compound	density (measured) [kg/m³]
Be (250 K)	1860
(Fe0.08Ca0.85Mn0.07)3Al2Si3O12 (Ia-3d, garnet)	3620
Fe (99.8% Fe, 298 K)	7880
DyCrO3 (Pnma)	7850
Rh (600 K)	12300
LiOH	1430
Cd (γ)	8650
Be (75 um fibre)	1840
C0.42H0.58 (amorphous, film, a-C:H, rf cathode PECVD)	1170
Ni (99.9% pure, 293 K)	8910
Mn2SiO4 (Pnma, tephroite)	4110
Tc (P63/mmc, hcp, 293 K)	11500
Ti (100 K)	4530
Al2(SO4)3(H2O)16 (keramolite)	1690
Pr2Fe14B (tetragonal R2Fe14B)	7470
Zn(NO3)2(H2O)4	2220